Laboratory data

By experiment, one obtains for S (monoclinic β) a density of 2 g/cm³.
Measurements on FeCO3 (siderite) yield a density of 3.9 g/cm³.
By experiment, one obtains for Ni0.776Fe0.224 (78.5 wt% Ni permalloy) a density of 8.6 g/cm³.
Measurements on Pu (γ, phase stable 206-319 C) yield a density of 17.14 g/cm³.
By experiment, one obtains for CaSn(BO3)2 (R-3, nordenskiöldine, dolomite type, natural mineral) a density of 4.2 g/cm³.
By experiment, one obtains for SiO2 (low cristobalite, 296 K) a density of 2.3 g/cm³.
Measurements on B (brown) yield a density of 2.37 g/cm³.
By experiment, one obtains for Cu0.706Zn0.294 (specific gravity, 70 Cu 30 Zn brass, taken as weight percent, 298 K) a density of 8.53 g/cm³.
By experiment, one obtains for Ge (373 K) a density of 5.315 g/cm³.
By experiment, one obtains for B13.5P1.5 (rhombohedral, boron carbide type) a density of 2.56 g/cm³.
Measurements on WC (hexagonal) yield a density of 15.77 g/cm³.
Measurements on TlBr (700 K) yield a density of 6.9552 g/cm³.
Measurements on PbTeO3 (plumbotellurite) yield a density of 7.16 g/cm³.
By experiment, one obtains for Pa (body-centred tetragonal) a density of 15.382 g/cm³.
Measurements on Sm6FeGe2S14 (hexagonal, calculated from X-ray cell) yield a density of 5.199 g/cm³.
Measurements on ErRh1.1Sn3.6 (phase II or III, not distinguished, 298 K) yield a density of 9.1 g/cm³.
By experiment, one obtains for TaB (orthorhombic, theoretical density from lattice) a density of 14.19 g/cm³.
By experiment, one obtains for Pt0.936Rh0.064 a density of 20.9 g/cm³.
Measurements on Te (amorphous, 293 K) yield a density of 6 g/cm³.
Measurements on Be (α, hexagonal, 293 K) yield a density of 1.848 g/cm³.
Measurements on TiOSO4(H2O) (P212121, orthorhombic) yield a density of 2.71 g/cm³.
Measurements on Cu (annealed, 293 K) yield a density of 8.89 g/cm³.
By experiment, one obtains for SrAl a density of 2.782 g/cm³.
By experiment, one obtains for Ti40Zr25Be30Cr5 (amorphous, bulk metallic glass) a density of 4.89 g/cm³.
By experiment, one obtains for Pb2Sb2S5 (orthorhombic, calculated from lattice parameters) a density of 5.95 g/cm³.
By experiment, one obtains for Os (wrought metal) a density of 22.61 g/cm³.
Measurements on C (diamond, theoretical density) yield a density of 3.52 g/cm³.
By experiment, one obtains for Zn (0.08% Pb) a density of 7.14 g/cm³.
Measurements on NiAs (niccolite, hexagonal) yield a density of 7.77 g/cm³.
By experiment, one obtains for Yb2(SO4)3 (288 to 298 K) a density of 3.79 g/cm³.
By experiment, one obtains for C (black form) a density of 2.25 g/cm³.
Measurements on Co yield a density of 8.91 g/cm³.